compound & method & linear thermal expansion coefficient [10⁻⁶/K] \\
\hline
CsCl & experiment & 46 \\
W (room temperature or 0-100 C mean) & experiment & 4.4 \\
GaPO4 (powder, low-cristobalite, along c) & experiment & 23 \\
Ta (70 K) & experiment & 3.7 \\